Reported measurements

formula & method & electron mass [m_e] \\
\hline
CdS (apparent polaron cyclotron mass, H parallel c, photon energy 0.289 meV, in the basal plane, 1.3 K) & experiment & 0.171 \\
CdTe (F-43m, zincblende, density-of-states, 300 K) & experiment & 0.1 \\
TlBr (polaron mass, at 5 K or lower, 5 K) & experiment & 0.525 \\
PbSe (band edge, transverse, 4 K) & experiment & 0.04 \\
Ge (diamond, longitudinal) & experiment & 1.64 \\
GaAs (density-of-states, 300 K) & experiment & 0.07 \\
HgSe (cubic) & experiment & 0.05 \\
GaN & experiment & 0.17 \\
ZnSnSb2 (300 K) & experiment & 0.025 \\
HgTe (Γ8 band, 4.4 K) & experiment & 0.031 \\
C (Fd-3m, diamond, n-type, deduced from donor excited states, transverse) & experiment & 0.306 \\
GaAs0.999N0.001 (approximate value) & experiment & 0.13 \\
Ge (from low-temperature measurements, longitudinal) & experiment & 1.64 \\
InSb (conduction band bottom, 298 K) & experiment & 0.0135 \\
InP (F-43m, zinc blende, conduction band minimum at Gamma) & experiment & 0.072 \\
Hg0.8Cd0.2Te (3.4e+18 carriers per cm³, at Fermi level, degenerate n-type, 300 K) & experiment & 0.047 \\
CdIn2Se4 (approximate) & experiment & 0.15 \\
InAs (pure sample, approximate) & experiment & 0.02 \\
Si (average over strongly anisotropic band, near X, 300 K) & experiment & 0.3 \\
GaAs (conduction band edge, Gamma valley) & experiment & 0.067 \\
Bi2Se3 (R-3m, trigonal, density-of-states) & experiment & 0.15 \\
Si (Fd-3m, diamond, longitudinal, 300 K) & experiment & 0.92 \\
GaSb (F-43m, zincblende, 295 K) & experiment & 0.041 \\
Sn (Fd-3m, α) & experiment & 0.023 \\